| composition | unit cell, experimental |
|---|---|
| PbBiCu6O4(SeO3)4(OH)(H2O) (favreauite, 100 K) | a = 9.86 Å, c = 9.7 Å |